Measured properties

When MgI2(H2O)6 (298 K) is measured, the density is 2.353 g/cm³.
Researchers measured NaAlH4 (powder, over 98% pure) and found that its density is 1.27 g/cm³.